{"formula": "GaN (F-43m, zinc-blende, 77 K)", "source": "experimental", "band gap [eV]": 3.26}
{"formula": "La3Ge2S8I (monoclinic)", "source": "experimental", "band gap [eV]": 3.1}
{"formula": "CuIn(Se0.32S0.68)2 (p-type)", "source": "experimental", "band gap [eV]": 1.39}
{"formula": "SnS (Pnma, orthorhombic)", "source": "experimental", "band gap [eV]": 1.1}
{"formula": "FeSi2 (β, indirect, optical measurements, 77 K)", "source": "experimental", "band gap [eV]": 0.86}
{"formula": "GaS", "source": "experimental", "band gap [eV]": 2.53}
{"formula": "InP (F-43m, zincblende, direct, from excitonic gap, 1.6 K)", "source": "experimental", "band gap [eV]": 1.42}
{"formula": "PbO (P4/nmm, α-PbO litharge, tetragonal)", "source": "experimental", "band gap [eV]": 1.92}
{"formula": "CdTe (cubic)", "source": "experimental", "band gap [eV]": 1.45}
{"formula": "Cd0.8Zn0.2Te (298 K)", "source": "experimental", "band gap [eV]": 1.6}
{"formula": "Ag0.5Pb1.75GeSe4 (cubic)", "source": "experimental", "band gap [eV]": 1.51}
{"formula": "PbSe (298 K)", "source": "experimental", "band gap [eV]": 0.28}
{"formula": "Si (Fd-3m, diamond, indirect, 300 K)", "source": "experimental", "band gap [eV]": 1.11}
{"formula": "SnS2", "source": "experimental", "band gap [eV]": 2.2}
{"formula": "ZnO (wurtzite, direct, T up to about 10 K, 10 K)", "source": "experimental", "band gap [eV]": 3.44}
{"formula": "GaAs (242 K)", "source": "experimental", "band gap [eV]": 1.4}
{"formula": "V2O5", "source": "experimental", "band gap [eV]": 2.35}
{"formula": "Fe2O3 (bulk)", "source": "experimental", "band gap [eV]": 2.2}
{"formula": "Si (near room temperature, 298 K)", "source": "experimental", "band gap [eV]": 1.1}
{"formula": "Pb4Tb2Te7", "source": "experimental", "band gap [eV]": 0.58}
{"formula": "ZnAs2 (298 K)", "source": "experimental", "band gap [eV]": 0.9}
{"formula": "PbTe (Fm-3m, NaCl type, 77 K)", "source": "experimental", "band gap [eV]": 0.22}
{"formula": "AlN (P63mc, film, wurtzite, homoepilayer, nearly stress free; free-exciton peak plus exciton binding energy, photoluminescence, 300 K)", "source": "experimental", "band gap [eV]": 6.04}
{"formula": "CdSe (P63mc, wurtzite, direct)", "source": "experimental", "band gap [eV]": 1.71}